Laboratory data

When ThO2 (at 0.3 MHz, high purity) is measured, the static permittivity is 18.9.
Researchers measured ZnS (P63mc, wurtzite, clamped, high frequency, in the basal plane) and found that its static permittivity is 8.7.
Researchers measured CdS (constant stress, at 10 kHz, in the basal plane, 298 K) and found that its static permittivity is 9.35.
When NdGaO3 is measured, the static permittivity is 23.